Laboratory data

[lab-measured] LiInS2 (at 10000 nm, as-grown, greatest principal value): refractive index = 2.0703
[lab-measured] AlO(OH) (at 589 nm, boehmite, middle principal value): refractive index = 1.653
[lab-measured] H2O (ice, microwave, centimetre radar wavelengths; density 0.92 g/cm3; temperature independent): refractive index = 1.78
[lab-measured] CaSiO3 (at 589 nm, wollastonite-Tc, middle principal value): refractive index = 1.63
[lab-measured] LiNbO3 (film, at 632.8 nm, liquid-phase epitaxial film on Z-cut LiTaO3, in the basal plane): refractive index = 2.288
[lab-measured] Y3Al5O12 (at 1030 nm, doped with 6.5 at.% Yb, 298 K): refractive index = 1.82
[lab-measured] InP (at 1000 nm, wavelength approximate): refractive index = 3.3
[lab-measured] MgF2 (at 3000 nm, along c): refractive index = 1.3724
[lab-measured] InP (F-43m, zincblende, at photon energy near the band gap): refractive index = 3.41
[lab-measured] Be(AlO2)2 (at 589 nm, greatest principal value): refractive index = 1.753
[lab-measured] Si3N4 (amorphous, infrared): refractive index = 2.05
[lab-measured] C (Fd-3m, diamond, mean visible light, rounded): refractive index = 2.42
[lab-measured] LiB3O5 (at 589 nm, least principal value): refractive index = 1.578
[lab-measured] MgO (at 589 nm): refractive index = 1.73
[lab-measured] Na3AlF6 (film, cryolite): refractive index = 1.33
[lab-measured] Mg6Al2(CO3)(OH)16(H2O)4 (at 589 nm, hydrotalcite-2H, along c): refractive index = 1.51